By experiment, one obtains for Cu (cast) a shear modulus of 46.88 GPa.
By experiment, one obtains for Au (fcc, 298 K) a shear modulus of 26.68 GPa.